Experimental results

compound	linear thermal expansion coefficient (measured) [10⁻⁶/K]
Tl (in the basal plane, 100 K)	23.2
Si3N4 (β, 300 K)	1